By experiment, one obtains for VF3 (powder, for V-F) a bond length of 1.9 Å.
Measurements on CdSe (F-43m, zincblende, for Cd-Se, 300 K) yield a bond length of 2.6 Å.
Measurements on RbBr (Pm-3m, CsCl type, grown from aqueous solution on oriented silver foil, for Rb-Br) yield a bond length of 3.5 Å.
By experiment, one obtains for HIO3 (for O-H) a bond length of 0.99 Å.